Laboratory data

| compound | magnetic order, measured |
|---|---|
| MnS (cubic) | antiferromagnetic |
| Tb1.98Y1.02Fe5O12 (garnet) | ferrimagnetic |
| Er6Mn23 (Mn sublattice ferrimagnetic, Er moments noncollinear) | ferrimagnetic |
| UAs (4 K) | antiferromagnetic |
| YbAl0.94Fe0.06B4 (β) | antiferromagnetic |
| Fe1.9Mn1.1Al (Fm-3m, polycrystal, L2_1, nominal composition) | ferromagnetic |
| BaFe2As2 (stripe-type, Fe moments in ab-plane) | antiferromagnetic |
| Fe0.65Mn0.35 (fcc) | antiferromagnetic |
| Fe0.8B0.2 (amorphous) | ferromagnetic |
| NiMnSb (Heusler) | ferromagnetic |
| Na5Fe3F14 (P42212, γ) | ferrimagnetic |
| GdNi2Si2 | antiferromagnetic |
| EuFeO3 (Pnma, with weak ferromagnetic moment) | antiferromagnetic |
| NaCa2Mn2V3O12 (Ia-3d, garnet) | antiferromagnetic |
| TmCu2Si2 | antiferromagnetic |
| K2Mn0.972Fe0.028F4 | antiferromagnetic |